- MgO (film, at 240 nm): extinction coefficient (measured) 0.002
- Co (at 633 nm, along c): extinction coefficient (measured) 4.09